- MgO (ground-state structure, not zinc-blende): band gap (measured) 7.67 eV
- Li2ZnGeS4 (α, orthorhombic): band gap (measured) 4.07 eV
- ZnSe (F-43m, zincblende, direct, cryogenic temperature): band gap (measured) 2.82 eV
- GaAs0.8855N0.0145Sb0.1 (film, direct, E0 transition, spectroscopic ellipsometry): band gap (measured) 1.17 eV
- Cu2O (cuprite): band gap (measured) 2.2 eV
- Ru2Ge3 (Pbcn, orthorhombic, resistivity vs temperature): band gap (measured) 0.52 eV
- SrTiO3 (perovskite, approximate value): band gap (measured) 3.2 eV
- SiC (cubic, indirect, exciton gap (exciton binding energy not added), 4.2 K): band gap (measured) 2.39 eV
- CuGaSe2: band gap (measured) 1.67 eV
- In2O3 (R-3c, corundum type, approximate): band gap (measured) 3.0 eV
- BaCuSF (P4/nmm, bulk, K-doped, 298 K): band gap (measured) 3.2 eV
- Zn2GeO4: band gap (measured) 4.68 eV
- Ag2S (approximate value): band gap (measured) 1.1 eV
- Ag2SnSe3 (electrical): band gap (measured) 0.7 eV
- BN (indirect, 300 K): band gap (measured) 6.4 eV
- GaN (P63mc, film, wurtzite, homoepitaxial layer, low temperature): band gap (measured) 3.5 eV